Experimental results

compound & method & unit cell \\
\hline
Fe3B (I-4, body-centered tetragonal, Fe3P type) & experiment & a = 8.63 Å, c = 4.29 Å \\